Reported measurements

According to lab measurements, Ti (high-purity, 300 K) has a thermal conductivity of 0.219 W/(cm K).

In the laboratory, Ag (at least 99.9% pure, 1000 K) shows a thermal conductivity of 3.74 W/(cm K).

According to lab measurements, Al2O3 (ceramic, 99% pure, density 3.8 g/cm3, 293 K) has a thermal conductivity of 0.3 W/(cm K).

In the laboratory, KCl (315 K) shows a thermal conductivity of 0.062 W/(cm K).

According to lab measurements, Si (at 273 or 293 K) has a thermal conductivity of 1.7 W/(cm K).

According to lab measurements, Al (approximate value, 298 K) has a thermal conductivity of 2.3 W/(cm K).

In the laboratory, GaN (bulk) shows a thermal conductivity of 2.3 W/(cm K).

According to lab measurements, Ho (polycrystal, provisional value, 273.2 K) has a thermal conductivity of 0.159 W/(cm K).

In the laboratory, CaF2 (369 K) shows a thermal conductivity of 0.0918 W/(cm K).

In the laboratory, BN (ceramic, hexagonal, hot-pressed, parallel to pressing direction, 323 K) shows a thermal conductivity of 0.19 W/(cm K).

According to lab measurements, BeO (ceramic, 99.5% purity beryllia) has a thermal conductivity of 2.4 W/(cm K).

In the laboratory, Ag (99.999+% pure, 600 K) shows a thermal conductivity of 4.05 W/(cm K).